FeF2 (at 589 nm, tetragonal, along c, 298 K) | experimental | refractive index 1.524
Sr0.6Ba0.4Nb2O6 (at 633 nm, in the basal plane) | experimental | refractive index 2.3116
Na4P2O7(H2O)10 (at 589 nm, monoclinic, middle principal value) | experimental | refractive index 1.4525
SiO2 (amorphous, at 1060 nm, 298 K) | experimental | refractive index 1.4
K2SO4 (at 589 nm, arcanite, middle principal value) | experimental | refractive index 1.494
KAlSiO4 (at 589 nm, kalsilite, along c) | experimental | refractive index 1.537
MgAl2O4 (Fd-3m, at 589 nm, spinel, natural, blue) | experimental | refractive index 1.72
CuCl2(H2O)2 (at 589 nm, greatest principal value, 298 K) | experimental | refractive index 1.731
Os (at 488 nm) | experimental | refractive index 5.32
CaAl12O19 (β-Al2O3 type, least principal value) | experimental | refractive index 1.75
CeO2 (film, at 550 nm) | experimental | refractive index 2.25
ZrSiO4 (at 589 nm, zircon, approximate) | experimental | refractive index 1.923
SrSO4 (at 589 nm, celestite, birefringent) | experimental | refractive index 1.62
KTaO3 (at 633 nm) | experimental | refractive index 2.229
MnTiO3 (R-3, at 589 nm, pyrophanite, in the basal plane) | experimental | refractive index 2.481
Be3Al2(SiO3)6 (at 589 nm, beryl (emerald), along c) | experimental | refractive index 1.577
YAlO3 (at 587.6 nm, greatest principal value) | experimental | refractive index 1.97
TlHSO4 (at 589 nm, α, greatest principal value) | experimental | refractive index 1.702
KTa0.65Nb0.35O3 (cubic perovskite) | experimental | refractive index 2.29
CaAl2Si4O12(H2O)4 (at 589 nm, laumontite, middle principal value) | experimental | refractive index 1.524
SiO2 (at 589 nm, coesite, single listed index) | experimental | refractive index 1.59
Na2Al2Si3O10(H2O)2 (at 589 nm, natrolite, single value) | experimental | refractive index 1.48
BaTiO3 (at 1064.2 nm, along c, 298 K) | experimental | refractive index 2.297
CdTe (at 10600 nm) | experimental | refractive index 2.65